Laboratory data

As measured, AlAs (F-43m, zincblende, at band-gap photon energy, 298 K) is found to have a refractive index of 3.178.
Co (at 2480 nm, along c) was studied experimentally, and its refractive index equals 4.41.
As measured, MgO (at 750 nm) is found to have a refractive index of 1.7283.
KNd(SO4)2(H2O) (P21/c, at 488 nm, greatest principal value, 298 K) was studied experimentally, and its refractive index equals 1.606.
PbS (at 91.83 nm) was studied experimentally, and its refractive index equals 0.687.
As measured, MgAl2O4 (spinel, at 3 GHz, 295 K) is found to have a refractive index of 2.88.
W (at 400 nm, 298 K) was studied experimentally, and its refractive index equals 3.39.
MgSO3(H2O)6 (at 589 nm, hexagonal, greatest principal value) was studied experimentally, and its refractive index equals 1.511.
SiC (at 671 nm, β (cubic), approximate) was studied experimentally, and its refractive index equals 2.63.
As measured, CdS (at 633 nm, hexagonal (6mm), along c) is found to have a refractive index of 2.477.
As measured, NaFe9(PO4)6(OH)10(H2O)5 (at 589 nm, kidwellite, middle principal value) is found to have a refractive index of 1.8.
TlBr (298 K) was studied experimentally, and its refractive index equals 2.4.
As measured, ZnO (film) is found to have a refractive index of 1.9.
CuGaS2 (at 600 nm, along c) was studied experimentally, and its refractive index equals 2.7019.
Cs2SeO4 (at 656 nm, middle principal value) was studied experimentally, and its refractive index equals 1.5965.
As measured, Cd2MgCl6(H2O)12 (yellow light, greatest principal value) is found to have a refractive index of 1.5769.
As measured, Ca2Mn3(PO4)3O2(H2O)3 (C2/c, at 589 nm, robertsite, least principal value) is found to have a refractive index of 1.775.
As measured, NaNO2 (at 546 nm, mm2, greatest principal value) is found to have a refractive index of 1.661.
As measured, CaAl2(CO3)2(OH)4(H2O)3 (at 589 nm, alumohydrocalcite, middle principal value) is found to have a refractive index of 1.56.
SiO2 (at 394 nm, hexagonal, in the basal plane, 291 K) was studied experimentally, and its refractive index equals 1.5585.
ZnO was studied experimentally, and its refractive index equals 2.08.
ZrSiO4 (I41/amd, at 589.3 nm, zircon, along c) was studied experimentally, and its refractive index equals 1.985.
TiO2 (average index, visible light) was studied experimentally, and its refractive index equals 2.71.
As measured, NaPO3 (at 589 nm, greatest principal value) is found to have a refractive index of 1.48.